## KMnO4 (79 to 195 K)
Lab-measured results
volume thermal expansion coefficient: 170 10⁻⁶/K

## LiAlSi2O6 (β-spodumene, unit-cell expansion, mean over range, 297 to 1473 K)
Lab-measured results
volume thermal expansion coefficient: 2 10⁻⁶/K

## H2 (P63/mmc, hcp, parahydrogen, in equilibrium with vapor, 5 K)
Lab-measured results
volume thermal expansion coefficient: 99 10⁻⁶/K

## CaMgSi2O6 (diopside, 298 K)
Lab-measured results
volume thermal expansion coefficient: 31 10⁻⁶/K

## MgSiO3 (protoenstatite, 1353 to 1633 K)
Lab-measured results
volume thermal expansion coefficient: 16.7 10⁻⁶/K

## Al0.8Ga0.2PO4 (F-43m, powder, high-cristobalite, above the low-high cristobalite transition)
Lab-measured results
volume thermal expansion coefficient: 12.3 10⁻⁶/K

## HCl (solid)
Lab-measured results
volume thermal expansion coefficient: 620 10⁻⁶/K

## Fe2SiO4 (Pnma, fayalite, 1073 K)
Lab-measured results
volume thermal expansion coefficient: 31 10⁻⁶/K

## ZnCl2 (293 to 423 K)
Lab-measured results
volume thermal expansion coefficient: 87 10⁻⁶/K

## SiO2 (quartz, 1073 K)
Lab-measured results
volume thermal expansion coefficient: -3 10⁻⁶/K

## As2O3 (amorphous, 273 to 323 K)
Lab-measured results
volume thermal expansion coefficient: 110 10⁻⁶/K

## P (white, 293 K)
Lab-measured results
volume thermal expansion coefficient: 370 10⁻⁶/K

## NaF (89 to 194 K)
Lab-measured results
volume thermal expansion coefficient: 68 10⁻⁶/K

## SiO2 (P42/mnm, stishovite, 298 K)
Lab-measured results
volume thermal expansion coefficient: 18.5 10⁻⁶/K

## Fe (Im-3m, ferrite, mean coefficient)
Lab-measured results
volume thermal expansion coefficient: 43.5 10⁻⁶/K

## CaSiO3 (wollastonite, 298 K)
Lab-measured results
volume thermal expansion coefficient: 30 10⁻⁶/K

## PbTiO3 (tetragonal, average bulk (volume) coefficient, 298 to 763 K)
Lab-measured results
volume thermal expansion coefficient: -19.9 10⁻⁶/K

## LaCl3 (323 to 423 K)
Lab-measured results
volume thermal expansion coefficient: 48 10⁻⁶/K

## U (P42/mnm, beta, tetragonal, 935 to 1045 K)
Lab-measured results
volume thermal expansion coefficient: 51.2 10⁻⁶/K

## RbCl (298 K)
Lab-measured results
volume thermal expansion coefficient: 99 10⁻⁶/K

## Na2HPO4(H2O)12 (85 to 290 K)
Lab-measured results
volume thermal expansion coefficient: 78.7 10⁻⁶/K

## Y2Fe14B (P42/mnm, above Curie temperature (paramagnetic))
Lab-measured results
volume thermal expansion coefficient: 38.2 10⁻⁶/K

## HgI2 (mean over range, 403 to 411 K)
Lab-measured results
volume thermal expansion coefficient: 235 10⁻⁶/K

## TlBr (Pm-3m, B2, 293 to 423 K)
Lab-measured results
volume thermal expansion coefficient: 172 10⁻⁶/K

## Rb (273 to 311 K)
Lab-measured results
volume thermal expansion coefficient: 270 10⁻⁶/K

## (Mg0.7Co0.1Li0.1Sc0.1)2Si2O6 (Pbcn, protopyroxene, mean from room temperature)
Lab-measured results
volume thermal expansion coefficient: 21.2 10⁻⁶/K

## CaF2 (fluorite)
Lab-measured results
volume thermal expansion coefficient: 56.4 10⁻⁶/K

## KBr (298 K)
Lab-measured results
volume thermal expansion coefficient: 110 10⁻⁶/K

## SrTiO3 (cubic perovskite, 1000 K)
Lab-measured results
volume thermal expansion coefficient: 36 10⁻⁶/K

## Sc2(WO4)3 (Pbcn, orthorhombic, 50 to 450 K)
Lab-measured results
volume thermal expansion coefficient: -6.5 10⁻⁶/K

## ZnO
Lab-measured results
volume thermal expansion coefficient: 13.94 10⁻⁶/K